Measured properties

Q: What longitudinal speed of sound has been measured for Ni2SiO4 (Pnma, olivine, Hill average of single-crystal constants, 298 K)?
A: 7.4 km/s.

Q: What longitudinal speed of sound has been measured for SiC (ceramic, armour-grade tile, density 3.155 g/cm3)?
A: 12 km/s.

Task: give the experimental result for C8.36CoCl2 (stage 2, along c).
Answer: longitudinal speed of sound 3.8 km/s

Q: What longitudinal speed of sound has been measured for TlCdF3 (Pm-3m, cubic perovskite, Hill average of single-crystal elastic constants, 298 K)?
A: 3.5 km/s.

Q: What longitudinal speed of sound has been measured for KZnF3 (Pm-3m, perovskite, Hill average of measured single-crystal constants, 295 K)?
A: 5.7 km/s.

Task: give the experimental result for W (cubic, 0 K).
Answer: longitudinal speed of sound 5.2 km/s

Q: What longitudinal speed of sound has been measured for (ZrO2)0.88(Y2O3)0.12 (Fm-3m, fluorite, Hill average from single-crystal constants, 298 K)?
A: 7.3 km/s.

Q: What longitudinal speed of sound has been measured for MgO (Fm-3m, periclase, isotropic average from single crystal, 298 K)?
A: 9.7 km/s.

Q: What longitudinal speed of sound has been measured for SiC (ceramic, typical polycrystalline ceramic, density 3.16 g/cm3)?
A: 12 km/s.

Q: What longitudinal speed of sound has been measured for KH2PO4 (298 K)?
A: 4.8 km/s.

Task: give the experimental result for Ti (polycrystal, hcp, textured rolled and annealed plate).
Answer: longitudinal speed of sound 6.1 km/s

Task: give the experimental result for PbF2 (Fm-3m, fluorite, Hill average of single-crystal elastic constants, 298 K).
Answer: longitudinal speed of sound 3.4 km/s

Task: give the experimental result for Nb3Ga (300 K).
Answer: longitudinal speed of sound 5.9 km/s

Q: What longitudinal speed of sound has been measured for Ge (Fd-3m, diamond, at 2 MHz, along [111])?
A: 5.4 km/s.

Task: give the experimental result for C60 (3D-polymerized fullerite, ultrahard, quenched after synthesis at 13 GPa and 1770 K).
Answer: longitudinal speed of sound 18 km/s

Task: give the experimental result for Ni (isotropic solid, 293 K).
Answer: longitudinal speed of sound 5.6 km/s

Q: What longitudinal speed of sound has been measured for PbMoO4 (tetragonal 4/m, along [001])?
A: 3.6 km/s.

Q: What longitudinal speed of sound has been measured for CdS (P63mc, wurtzite, in the basal plane)?
A: 4.2 km/s.

Q: What longitudinal speed of sound has been measured for SnO2 (cassiterite, mean value for mineral)?
A: 7 km/s.

Task: give the experimental result for FeS2 (pyrite).
Answer: longitudinal speed of sound 8.4 km/s

Q: What longitudinal speed of sound has been measured for SiO2 (quartz, x-cut, hypersound at 1 GHz, along a, 140 K)?
A: 5.6 km/s.

Q: What longitudinal speed of sound has been measured for Na0.47Ca0.53Al1.53Si2.47O8 (labradorite, along [100])?
A: 6.1 km/s.

Q: What longitudinal speed of sound has been measured for CaF2 (Fm-3m, fluorite, Hill average of single-crystal constants, 295.5 K)?
A: 6.7 km/s.

Task: give the experimental result for Ag (along [111], 293 K).
Answer: longitudinal speed of sound 3.9 km/s